Measured properties

formula & method & activation energy of diffusion [kJ/mol] \\
\hline
(NH4)3PMo12O40 (14.5 um particles, slow stage of exchange, for K) & experiment & 42.6 \\
CaCO3 (R-3c, calcite, nominally dry, for O) & experiment & 242 \\
Sn (for Cu, along a) & experiment & 33 \\
Na0.68K0.27Ca0.05Al1.05Si2.95O8 (anorthoclase, SrAl-KSi interdiffusion, in air, for Sr, along perpendicular to (001), 998 to 1348 K) & experiment & 373.7 \\